compound & method & melting point [K] \\
\hline
PBr3 & experiment & 233.15 \\
W (approximate) & experiment & 3644 \\